Measured properties

Measurements on CrB2 (hexagonal) yield a resistivity of 84 μΩ cm.
Measurements on Ca yield a resistivity of 3.431 μΩ cm.